Experimental results

## Cu2MnAl (Fm-3m, Heusler)
Experimental results
magnetic order: ferromagnetic

## FeGaO3
Experimental results
magnetic order: ferrimagnetic

## TmNi2B2C
Experimental results
magnetic order: antiferromagnetic

## CrSb (P63/mmc, NiAs type, first-order type ordering)
Experimental results
magnetic order: antiferromagnetic

## GdCuGe (P6/mmm, AlB2 type)
Experimental results
magnetic order: antiferromagnetic

## PrMn2Si2
Experimental results
magnetic order: antiferromagnetic

## Cu0.5Pd0.5F2 (P42/mnm, rutile)
Experimental results
magnetic order: antiferromagnetic

## In0.975Cr0.025N (film, wurtzite)
Experimental results
magnetic order: ferromagnetic

## Mn2SiSe4
Experimental results
magnetic order: antiferromagnetic

## Na5V3F14
Experimental results
magnetic order: ferrimagnetic

## Er3Cu4Si4 (powder, propagation vector [0 1/2 0] for Er(2d), [1/3 1/2 1/2] for Er(4e))
Experimental results
magnetic order: antiferromagnetic

## PdPtF6 (R-3, LiSbF6 type)
Experimental results
magnetic order: ferromagnetic

## HgCr2O4 (normal spinel)
Experimental results
magnetic order: antiferromagnetic

## Cr2Se3 (NiAs type with ordered Cr vacancies)
Experimental results
magnetic order: antiferromagnetic

## Fe3Se4 (ordered NiAs type)
Experimental results
magnetic order: ferrimagnetic

## CuFe2O4 (tetragonal spinel (c/a > 1))
Experimental results
magnetic order: ferrimagnetic

## Ce3Pd20Ge6 (Cr23C6 type cubic, on Ce 4a site, below ferroquadrupole order at 1.2 K)
Experimental results
magnetic order: antiferromagnetic

## MnCr (Im-3m, bcc, disordered)
Experimental results
magnetic order: antiferromagnetic

## TbRhSn (Fe2P type)
Experimental results
magnetic order: antiferromagnetic

## MnGa2O4 (Fd-3m, spinel, along [111])
Experimental results
magnetic order: antiferromagnetic

## Fe3Si2O5(OH)4 (greenalite, planar, ferromagnetic sheets coupled antiferromagnetically)
Experimental results
magnetic order: antiferromagnetic

## CrI3 (A-type, few layers)
Experimental results
magnetic order: antiferromagnetic

## Fe3(PO4)2(H2O)8 (C2/m, vivianite, non-collinear)
Experimental results
magnetic order: antiferromagnetic

## GdMg
Experimental results
magnetic order: ferromagnetic